Reported measurements

In the laboratory, Ce3In (Pm-3m, Cu3Au type, for Ce) shows an effective paramagnetic moment of 2.68 μB.
In the laboratory, FeSO4(H2O)7 (from molar susceptibility, diamagnetic correction neglected, for Fe) shows an effective paramagnetic moment of 5.22 μB.
In the laboratory, Co(NH3)6SO4 (for Co, 300 K) shows an effective paramagnetic moment of 4.9 μB.
In the laboratory, Ce (Fm-3m, γ (fcc), for Ce) shows an effective paramagnetic moment of 2.5 μB.
According to lab measurements, CeZn (Pm-3m, cubic, for Ce) has an effective paramagnetic moment of 2.3 μB.
In the laboratory, Sm2O3 (from susceptibility at T, not Curie-Weiss fit, for Sm, 600 K) shows an effective paramagnetic moment of 2.17 μB.
In the laboratory, FeCl3 (BiI3 type, for Fe, 295 K) shows an effective paramagnetic moment of 5.73 μB.
In the laboratory, NpC (for Np) shows an effective paramagnetic moment of 3.2 μB.
According to lab measurements, Eu (paramagnetic state, for Eu, 298 K) has an effective paramagnetic moment of 8.48 μB.
According to lab measurements, DyNi2P2 (for Dy) has an effective paramagnetic moment of 10.55 μB.
According to lab measurements, (NH4)2Ni(SO4)2(H2O)6 (for Ni, 300 K) has an effective paramagnetic moment of 3.3 μB.
In the laboratory, OsI3 (room-temperature moment, for Os, 298 K) shows an effective paramagnetic moment of 1.8 μB.
In the laboratory, RbMoF6 (from Curie-Weiss fit, for Mo) shows an effective paramagnetic moment of 1.75 μB.
In the laboratory, CrCl2 (for Cr, 290 to 510 K) shows an effective paramagnetic moment of 4.87 μB.
According to lab measurements, GdNiGe (Pnma, TiNiSi type, for Gd) has an effective paramagnetic moment of 7.85 μB.
According to lab measurements, ErAl2 (for Er) has an effective paramagnetic moment of 9.46 μB.
In the laboratory, PrPdSb (P63/mmc, CaIn2 type, for Pr) shows an effective paramagnetic moment of 3.63 μB.
According to lab measurements, La2TiCuO6 (for Cu) has an effective paramagnetic moment of 1.84 μB.
In the laboratory, GdCo3B2 (per formula unit, one Gd, for Gd) shows an effective paramagnetic moment of 7.7 μB.
According to lab measurements, Ni (from high-temperature Curie-Weiss susceptibility, for Ni) has an effective paramagnetic moment of 1.62 μB.
In the laboratory, NdNi2B2C (for Nd) shows an effective paramagnetic moment of 3.6 μB.
In the laboratory, Ba4Ir3O10 (monoclinic, for Ir, along a, 100 to 350 K) shows an effective paramagnetic moment of 1.78 μB.
In the laboratory, Ce (γ, for Ce, 100 to 300 K) shows an effective paramagnetic moment of 2.51 μB.
In the laboratory, NH4FeCl3 (fit below 80 K, for Fe) shows an effective paramagnetic moment of 5.79 μB.